Table 7. Bandgap of some solids
Material	E_g (eV)
lithium iodate	4.37
Li4CdGe2S7	3.6